UNi2Ga
Gap: 0 eV

NiBr2
Gap: 3.5 eV